CoAl2O4 (Fd-3m, spinel) | experimental | density 4.43 g/cm³
NaNO3 (soda niter, specific gravity of mineral) | experimental | density 2.27 g/cm³
Fe(SO4)(OH)(H2O)2 (butlerite, measured specific gravity) | experimental | density 2.55 g/cm³
Al2SiO5 (Pnma, sillimanite) | experimental | density 3.246 g/cm³